Values from experiment

Researchers measured Cu3(IO3)6(H2O)2 (P-1, at 589 nm, bellingerite, middle principal value) and found that its refractive index is 1.9.
Researchers measured Zr(SO4)2(H2O)4 (Fddd, at 589 nm, zircosulfate, orthorhombic, least principal value) and found that its refractive index is 1.62.
Researchers measured CoSO4(H2O)7 (at 589 nm, middle principal value) and found that its refractive index is 1.483.
Researchers measured KBrO3 (at 589 nm, along c) and found that its refractive index is 1.54.
Researchers measured ZnS (at 10000 nm, Irtran 2 material) and found that its refractive index is 2.1986.
When InSb (film, at 8000 nm) is measured, the refractive index is 4.3.
Researchers measured Si0.97H0.03 (amorphous, film, at 2480 nm, reactively sputtered a-Si:H, 3 at.% H, at 0.5 eV) and found that its refractive index is 3.5.
Researchers measured Be3Al2Si6O18 (at 589 nm, beryl, flux-grown synthetic emerald, Cr-doped, in the basal plane) and found that its refractive index is 1.563.
When NaCl (at 405 nm, 293 K) is measured, the refractive index is 1.5666.
When NaFePO4 (at 589 nm, maricite, least principal value) is measured, the refractive index is 1.676.
Researchers measured CaHPO4 (P-1, at 589 nm, monetite, greatest principal value) and found that its refractive index is 1.64.
When Si (at 1300 nm) is measured, the refractive index is 3.502.